compound	ferroelectric Curie temperature (measured) [°C]
Bi0.43Pb0.57Sc0.43Ti0.57O3 (rhombohedral perovskite)	402